Values from experiment

formula, source, unit cell
"YVO4 (tetragonal, Nd-doped laser crystal)", measured, "a = 7.12 Å, c = 6.29 Å"
"LaNi9Mg2 (R-3m, PuNi3 type)", measured, c = 23.87 Å
Pb4Tl(PO4)3 (apatite), measured, "a = 9.82 Å, c = 7.37 Å"
Cu3Al (orthorhombic), measured, "a = 4.52 Å, b = 5.21 Å, c = 4.23 Å"
"(Tl0.65Hg0.35)2Sr2Ca2Cu3O9.65 (I4/mmm, powder, 2223, nominal composition, as-prepared, 298 K)", measured, "a = 3.81 Å, c = 34.72 Å"
"AuZn (Pm-3m, B2 (CsCl type))", measured, a = 3.15 Å
"BaMg(CO3)2 (R32, norsethite, natural sample with minor Ca, Sr, Fe)", measured, "a = 5.02 Å, c = 16.76 Å"
"NaAl11O17 (P63/mmc, β-Al2O3)", measured, "a = 5.59 Å, c = 22.53 Å"
TiSi2 (orthorhombic), measured, "a = 8.24 Å, b = 4.79 Å, c = 8.52 Å"
"SbSeBr (orthorhombic, paraelectric)", measured, "a = 8.3 Å, b = 10.2 Å, c = 4 Å"
"CdAl2Se4 (I-4, defect chalcopyrite, 298 K)", measured, "a = 5.75 Å, c = 10.68 Å"
CrOCl (300 K), measured, "a = 3.85 Å, b = 7.74 Å, c = 3.17 Å"